- GaSe (direct, approximate, average over polarisations, 298 K): band gap (lab-measured) 2.0 eV
- C (Fd-3m, diamond): band gap (lab-measured) 5.38 eV
- InAs (sphalerite): band gap (lab-measured) 0.4 eV
- Cr2O3 (R-3c, eskolaite (corundum type), approximate value): band gap (lab-measured) 3.0 eV